Experimental results

By experiment, one obtains for Ni0.781Cr0.219 (for Ni, 1313 to 1548 K) a diffusion prefactor D0 of 1.6 cm²/s.

Measurements on RbCl (for Rb, 873 to 1033 K) yield a diffusion prefactor D0 of 33 cm²/s.

Measurements on Si (intrinsic, for P) yield a diffusion prefactor D0 of 0.6 cm²/s.

By experiment, one obtains for Al (initial alloy 5.5-11.0 at% Mg, for Mg, 668 to 850 K) a diffusion prefactor D0 of 0.12 cm²/s.

Measurements on Cd (for Ag, along c, 478 to 583 K) yield a diffusion prefactor D0 of 1.41 cm²/s.

By experiment, one obtains for GaAs (for Se, 1298 to 1473 K) a diffusion prefactor D0 of 3000 cm²/s.

By experiment, one obtains for Ti (polycrystal, β, high-energy term of two-exponential fit, for Mn, 1203 to 1923 K) a diffusion prefactor D0 of 12 cm²/s.

Measurements on Cu (fcc, divacancy term of two-exponential fit, for Cu) yield a diffusion prefactor D0 of 6.4 cm²/s.

Measurements on Fe (Fm-3m, γ (fcc), dilute, for N, 1223 to 1623 K) yield a diffusion prefactor D0 of 0.91 cm²/s.

Measurements on TiO1.006 (high-temperature form, defective NaCl structure, for Ti) yield a diffusion prefactor D0 of 1 cm²/s.

By experiment, one obtains for TaNi (chemical interdiffusion in the compound, for Ni, 1423 to 1573 K) a diffusion prefactor D0 of 2.1 cm²/s.

Measurements on Ta (for O, 323 to 2273 K) yield a diffusion prefactor D0 of 0.019 cm²/s.

By experiment, one obtains for CsI (up to melting point, for Xe) a diffusion prefactor D0 of 0.3 cm²/s.

By experiment, one obtains for Ag0.935Cd0.065 (tracer diffusion in homogeneous alloy; percentages taken as atomic, for Ag, 844 to 1181 K) a diffusion prefactor D0 of 0.31 cm²/s.

Measurements on In0.12Pb0.88 (polycrystal, for Ag, 403 to 523 K) yield a diffusion prefactor D0 of 0.0366 cm²/s.

By experiment, one obtains for Si (for Al, 1392 to 1663 K) a diffusion prefactor D0 of 1.38 cm²/s.

Measurements on Au (for Au, 979 to 1283 K) yield a diffusion prefactor D0 of 0.15 cm²/s.

By experiment, one obtains for Si (for Pd) a diffusion prefactor D0 of 0.000295 cm²/s.

Measurements on Xe (solid, for Xe) yield a diffusion prefactor D0 of 9.7 cm²/s.

By experiment, one obtains for Al (for Mg) a diffusion prefactor D0 of 0.06 cm²/s.

Measurements on Ti0.976Fe0.024 (β, for Fe, 1273 to 1573 K) yield a diffusion prefactor D0 of 0.15 cm²/s.

Measurements on Fe (Im-3m, alpha, chemical diffusion, 4.5-7.1 at% Si, for Si, 1368 to 1623 K) yield a diffusion prefactor D0 of 0.44 cm²/s.

By experiment, one obtains for Ge (for In) a diffusion prefactor D0 of 33 cm²/s.

By experiment, one obtains for Pd (deuterium; Einstein coefficient in beta-deuteride, extrapolated to zero deuterium content and zero pressure, for D, 208 to 338 K) a diffusion prefactor D0 of 0.0105 cm²/s.

Measurements on Zr (polycrystal, chemical diffusion, 0-5 at.% Sn, for Sn, 1605 to 1970 K) yield a diffusion prefactor D0 of 0.07 cm²/s.

By experiment, one obtains for Mo0.18Ni0.82 (polycrystal, for Ni, 1223 to 1623 K) a diffusion prefactor D0 of 0.34 cm²/s.

Measurements on Si (intrinsic, inert-ambient term, for P) yield a diffusion prefactor D0 of 0.6 cm²/s.

By experiment, one obtains for Fe0.95Mn0.05 (for Fe, 1263 to 1513 K) a diffusion prefactor D0 of 0.066 cm²/s.

By experiment, one obtains for Ag (for O) a diffusion prefactor D0 of 0.00272 cm²/s.

By experiment, one obtains for Ni0.934Nb0.066 (for Ni, 1303 to 1503 K) a diffusion prefactor D0 of 1 cm²/s.

By experiment, one obtains for Th0.999U0.001O2 (up to 90% dense, reactor irradiated, for I, 723 to 1373 K) a diffusion prefactor D0 of 1.3e-07 cm²/s.

By experiment, one obtains for Fe (Im-3m, α, bcc, interstitial, for N) a diffusion prefactor D0 of 0.005 cm²/s.